compound & method & Frenkel pair formation energy [kcal/mol] \\
\hline
CaF2 (for F) & experiment & 59 \\